Experimental results

Experiments find that Ti has a Young's modulus of 121 GPa.
Experiments find that Sm (as-cast, from stress-strain) has a Young's modulus of 55 GPa.
Experiments find that Sn (polycrystal, β) has a Young's modulus of 54 GPa.
Experiment gives Zr (commercially pure, grade 702) a Young's modulus of 108 GPa.
Experiment gives LiH (polycrystal, 6Li isotope, 298 K) a Young's modulus of 78 GPa.
Experiment gives BaTiO3 (ceramic, poled ceramic) a Young's modulus of 105 GPa.
Experiments find that Ti (polycrystal, α, commercially pure, 99.5 wt% Ti, annealed, 298 K) has a Young's modulus of 103 GPa.
Experiment gives Co0.5228Al0.4750 (Pm-3m, polycrystal, B2, 1303 K) a Young's modulus of 222 GPa.
Experiments find that La has a Young's modulus of 38 GPa.
Experiments find that Ta (bcc, cold worked) has a Young's modulus of 186 GPa.
Experiments find that Ti (approximate, includes dilute alloys, 298 K) has a Young's modulus of 115 GPa.
Experiments find that C (monolayer, graphene, in the basal plane) has a Young's modulus of 1100 GPa.
Experiments find that Cu (unannealed, 258 K) has a Young's modulus of 128 GPa.
Experiment gives Ti a Young's modulus of 120 GPa.
Experiments find that CaCO3 (calcite, perpendicular to cleavage plane, direction cosines 0, 0.701, 0.713, from elastic compliances) has a Young's modulus of 94 GPa.
Experiments find that Co (1273 K) has a Young's modulus of 137 GPa.